Experiments find that Ba (isothermal, 298 K) has a bulk modulus of 10.3 GPa. Experiments find that Ca3Al2(SiO4)3 (grossular garnet, adiabatic, 1000 K) has a bulk modulus of 157.5 GPa. Experiments find that Ho has a bulk modulus of 40.8 GPa. Experiments find that Fe (α, bcc, derived from measured single-crystal elastic constants, 298 K) has a bulk modulus of 173 GPa. Experiments find that MgF2 (P42/mnm, rutile, isothermal) has a bulk modulus of 101.6 GPa. Experiment gives ZrSiO4 (I41/amd, zircon, adiabatic, nonmetamict, 298 K) a bulk modulus of 227.9 GPa. Experiment gives Pd (Fm-3m, fcc, 298 K) a bulk modulus of 193 GPa. Experiment gives KF (Fm-3m, rock salt, adiabatic, from single-crystal constants, 295 K) a bulk modulus of 31.6 GPa. Experiments find that SiC (P63mc, 4H, 300 K) has a bulk modulus of 220 GPa. Experiments find that W (bcc) has a bulk modulus of 314 GPa. Experiments find that Ta (isothermal) has a bulk modulus of 205.7 GPa. Experiments find that NaF (polycrystal, cubic, 293 K) has a bulk modulus of 49 GPa. Experiment gives NaBr (from single-crystal elastic constants, 240 K) a bulk modulus of 20.5 GPa. Experiment gives KF (Fm-3m, NaCl structure, adiabatic, 298 K) a bulk modulus of 30.5 GPa. Experiments find that Bi (293 K) has a bulk modulus of 31.3 GPa. Experiment gives KCl0.618Br0.382 (Fm-3m, rock salt, adiabatic, from single-crystal constants, 298 K) a bulk modulus of 16.93 GPa.